Measured properties

SiC (at 691 nm, cubic, high purity, defect free, 300 K) | experimental | refractive index 2.6264
CaF2 (visible light, 298 K) | experimental | refractive index 1.43
CaMnSiO4 (at 589 nm, middle principal value) | experimental | refractive index 1.723
TiO2 (film, typical value across the near-infrared) | experimental | refractive index 2.25
Fe2(SO4)2(OH)2(H2O)7 (at 589 nm, hohmannite, Chuquicamata sample, least principal value) | experimental | refractive index 1.559
Ca3Fe2(SiO4)3 (at 589 nm, andradite, green Cr-containing variety (demantoid)) | experimental | refractive index 1.89
Al2O3 (sapphire, long-wavelength limit, along c) | experimental | refractive index 1.748
Ba0.25Sr0.75Nb2O6 (at 633 nm, in the basal plane) | experimental | refractive index 2.3117
TeO2 (at 630 nm, anomalous Bragg diffraction geometry) | experimental | refractive index 2.26
SiO2 (amorphous, average index) | experimental | refractive index 1.46
CaAl2Si4O12(H2O)4 (at 589 nm, laumontite, middle principal value) | experimental | refractive index 1.518
CaF2 (at 2000 nm, cubic, 298 K) | experimental | refractive index 1.4239
MgAl2(SO4)4(H2O)22 (at 589 nm, pickeringite, monoclinic, greatest principal value) | experimental | refractive index 1.483
Al6Si2O13 (at 589 nm, mullite, single listed value) | experimental | refractive index 1.67
(CaO)2(Al2O3)(H2O)8 (at 589 nm, α2, in the basal plane) | experimental | refractive index 1.52
Cr2O3 (at 589.3 nm, 293 K) | experimental | refractive index 2.5
Ca2MgSi2O7 (P-421m, at 589 nm, åkermanite, in the basal plane) | experimental | refractive index 1.63
GaP (at THz frequencies) | experimental | refractive index 3.34
KCl (at 1200 nm, 293 K) | experimental | refractive index 1.4779